Values from experiment

MgO (periclase, listed as specific gravity) | lab-measured | density 3.6 g/cm³
Al (pure, 298 K) | lab-measured | density 2.7 g/cm³
PbS (Fm-3m, cubic) | lab-measured | density 7.6 g/cm³
Na (printed as specific gravity) | lab-measured | density 0.98 g/cm³
Eu2GeS4 (α, monoclinic, calculated from X-ray cell, 298 K) | lab-measured | density 4.9 g/cm³
Sb2S3 (stibnite) | lab-measured | density 4.6 g/cm³
GaAsO4 (hexagonal, calculated from X-ray cell) | lab-measured | density 4.2 g/cm³
H2O (ice I, smoothed from several diffraction studies, 273 K) | lab-measured | density 0.92 g/cm³
MoSi2 | lab-measured | density 6.3 g/cm³
Li2SiO3 | lab-measured | density 2.5 g/cm³
U (β) | lab-measured | density 18 g/cm³
Ge33As12Se55 (amorphous) | lab-measured | density 4.4 g/cm³
KGaGeSe4 (monoclinic, from X-ray cell) | lab-measured | density 4.1 g/cm³
H2O (C2/c, ice V, quenched, metastable at 1 atm, 98 K) | lab-measured | density 1.2 g/cm³
(Li(NH3)4)4Sn4(NH3)4 (C2/c) | lab-measured | density 1.6 g/cm³
NbN0.75 (γ) | lab-measured | density 8.3 g/cm³